Reported measurements

Researchers measured CaBePO4F (herderite, shortest of three, for Be-O) and found that its bond length is 1.55 Å.
Researchers measured Cs2As2F10O (for As-F) and found that its bond length is 1.74 Å.
When Mn0.47Mo1.06V0.94O6 (C2, brannerite type, shortest of three Mn-O distances, for Mn-O) is measured, the bond length is 2.1 Å.
Researchers measured NiCl2(H2O)2 (C2/m, shorter of two Ni-Cl distances, for Ni-Cl) and found that its bond length is 2.387 Å.
When CoF2 (P42/mnm, rutile, four equatorial bonds of octahedron, for Co-F) is measured, the bond length is 2.049 Å.
When BaTi0.94Ce0.06O3 (for Ti-O) is measured, the bond length is 2.017 Å.
When CaSO4(H2O)2 (hydrogen bond with O...O 2.82 A, for O-H) is measured, the bond length is 0.981 Å.
Researchers measured MgSe (Fm-3m, rock-salt, for Mg-Se) and found that its bond length is 2.725 Å.
Researchers measured NaSb (P21/c, LiAs type, monoclinic, shorter of two chain distances, for Sb-Sb) and found that its bond length is 2.845 Å.
Researchers measured CuTeCl (I41/amd, for Te-Te) and found that its bond length is 2.758 Å.
Researchers measured KNO3 (niter, for N-O) and found that its bond length is 1.244 Å.
When Cu(H2O)4TiF6(NH4F) (P4/n, middle of three inequivalent Ti-F distances, for Ti-F) is measured, the bond length is 1.889 Å.
Researchers measured CdO2 (Pa-3, pyrite, within the peroxide ion, for O-O) and found that its bond length is 1.5 Å.
When Nb6Cl15 (bridging Cl, for Nb-Cl) is measured, the bond length is 2.41 Å.
When AgAsS2 (smithite, Ag(IV) site, distorted octahedron, shortest distance, for Ag-S) is measured, the bond length is 2.57 Å.
When Fe2SnS4 (I41/a, distorted inverse spinel, tetrahedral Fe site, for Fe-S) is measured, the bond length is 2.34 Å.
Researchers measured PtAs2 (pyrite type, for Pt-As, 298 K) and found that its bond length is 2.49 Å.
When SnMo5O8 (P21/c, shortest of several distances, for Mo-Mo) is measured, the bond length is 2.608 Å.
When BaSnO3 (Pm-3m, cubic perovskite, for Ba-O) is measured, the bond length is 2.905 Å.
When Zn4S(Be3Ge3O12) (helvite, for Zn-S) is measured, the bond length is 2.345 Å.
When CaMgSiO4 (Pnma, olivine, mean of SiO4 tetrahedron, for Si-O) is measured, the bond length is 1.641 Å.
Researchers measured WF6 (orthorhombic, for W-F) and found that its bond length is 1.81 Å.
Researchers measured Eu (bcc, for Eu-Eu, 293 K) and found that its bond length is 3.968 Å.
When Er (P63/mmc, α (hcp), mean over the 12 nearest neighbours, for Er-Er, 298 K) is measured, the bond length is 3.51 Å.
Researchers measured TcP4 (r (orthorhombic), average over the six metal-P bonds, for Tc-P) and found that its bond length is 2.398 Å.
When OsAs2 (Pnnm, marcasite, four of the six metal-anion distances, for Os-As) is measured, the bond length is 2.48 Å.
Researchers measured SnTaS2 (P63/mmc, for Sn-S) and found that its bond length is 2.8 Å.
When AuXe2(Sb2F11)2 (cis isomer, F-bridged to Sb, for Au-F) is measured, the bond length is 2.24 Å.
When K2PbCo(NO2)6 (for K-O) is measured, the bond length is 3.054 Å.
Researchers measured HCl (Cmc21, α, face-centred orthorhombic, deuterated (DCl), for D-Cl, 92.4 K) and found that its bond length is 1.25 Å.
When Mg2SiO4 (Pnma, forsterite, Mg(2)-O(3) bond, longer pair, for Mg-O, 1323 K) is measured, the bond length is 2.248 Å.
When Ca2SiO4 (Pnma, olivine, mean of SiO4 tetrahedron, for Si-O) is measured, the bond length is 1.646 Å.